| compound | quadrupole splitting [mm/s], measured |
|---|---|
| CuFe6(PO4)4(OH)8(H2O)4 (chalcosiderite, Fe3+, M3 site, 38% area, natural mineral, for Fe, 298 K) | 0.43 |
| Fe2(SO4)3 (P21/c, monoclinic, average of two Fe sites, for Fe, 298 K) | 0.29 |